Measured properties

Measurements on GaAs yield a breakdown field of 0.55 MV/cm.

Measurements on Si (300 K) yield a breakdown field of 0.37 MV/cm.